Measured properties

- ZrB2 (P6/mmm, ceramic, AlB2 type (C32)): thermal conductivity (lab-measured) 60 W/(m K)
- Sc (P63/mmc, polycrystal, hcp, recommended average, 1400 K): thermal conductivity (lab-measured) 18.8 W/(m K)
- SiC (ceramic, sintered with Al2O3 additive, high-purity beta-SiC powder, 298 K): thermal conductivity (lab-measured) 70 W/(m K)
- Ho3Al5O12 (Ia-3d, garnet, 300 K): thermal conductivity (lab-measured) 9.3 W/(m K)
- Cr4B (293 K): thermal conductivity (lab-measured) 11 W/(m K)
- CaMn0.98Nb0.02O3 (polycrystal, lattice part, electronic part subtracted by Wiedemann-Franz law; oxygen content not exactly 3, 1000 K): thermal conductivity (lab-measured) 2.16 W/(m K)
- BN (polycrystal, hexagonal, pyrolytic (CVD), textured, in the basal plane, 573 K): thermal conductivity (lab-measured) 54 W/(m K)
- LiF (cubic, 300 K): thermal conductivity (lab-measured) 14 W/(m K)
- SiC (4% porosity, 673 K): thermal conductivity (lab-measured) 71.1 W/(m K)
- W (wire): thermal conductivity (lab-measured) 168 W/(m K)
- HgSe (2.1e+17 carriers per cm³, n-type, carriers at 4.2 K, 150 K): thermal conductivity (lab-measured) 4.4 W/(m K)
- Al: thermal conductivity (lab-measured) 223 W/(m K)
- Cu (pure, 291 K): thermal conductivity (lab-measured) 373 W/(m K)
- C (pyrolytic graphite, in the basal plane, 298 K): thermal conductivity (lab-measured) 390 W/(m K)
- CoSb3 (skutterudite, approximate, undoped and unfilled): thermal conductivity (lab-measured) 10 W/(m K)
- SrMn0.975Mo0.025O3 (400 K): thermal conductivity (lab-measured) 5 W/(m K)